Experimental results

composition	unit cell (experimental)
Mg2SnS4 (orthorhombic)	a = 12.97 Å